Values from experiment

- GdAlO3: melting point (experimental) 2030 °C
- FeO (cubic): melting point (experimental) 1370 °C
- B13H19: melting point (experimental) 44 °C
- CuMnO2 (crednerite, incongruent (peritectic)): melting point (experimental) 1150 °C
- MnTiO3 (incongruent): melting point (experimental) 1360 °C
- Ca2Fe2O5: melting point (experimental) 1440 °C
- K2NiF4 (incongruent): melting point (experimental) 930 °C
- Na2S4: melting point (experimental) 300 °C